formula	standard entropy (measured) [J/(mol K)]
AgCNS	131.02
PdBr2 (monoclinic)	140
AgCl (298 K)	96.085
Rh (298 K)	31.5
Ga2Te3 (298 K)	222.7
TiO2 (tetragonal (β), 298 K)	50
SnO (romarchite)	56.5
SiO2 (α, 298 K)	41.5
AgAs3Se5 (298 K)	359.1
NaBH4 (298 K)	105
VN (298 K)	37.3
V2O5 (298.15 K)	130
GaSb (298 K)	76.1
Se (metallic, 298 K)	42.3
CuBr2	134
Sr (298 K)	55
Ti (P63/mmc, α, 298 K)	31
Mg3Al2Si3O12 (pyrope, 298 K)	254.48
Cu2GeTe3 (298 K)	236
Cs2CO3	189
Mn7SiO12 (braunite, 298.15 K)	416.4
SiC (P63mc, alpha (6H), 298.15 K)	16.485
Fe3O4 (298 K)	146.1
S (orthorhombic α, 298 K)	31.9
YN (298 K)	37.7
MgFe2O4 (magnesioferrite, 298.15 K)	121.8
NiCl2 (298 K)	97.42
Sm2O3 (cubic, 298.15 K)	144.8
C (diamond, 298 K)	2.378
CaSiO3 (298 K)	84
PrO2 (298 K)	79.914
BN (α, hexagonal)	15